NbS3 (type II, monoclinic) | lab-measured | monoclinic angle β 97.2 °
K2CdSn2S6 (β, monoclinic) | lab-measured | monoclinic angle β 91.94 °
WO3 (γ (monoclinic), phase stable 17 to 320 C) | lab-measured | monoclinic angle β 90.893 °
NiP2 (monoclinic) | lab-measured | monoclinic angle β 126.2 °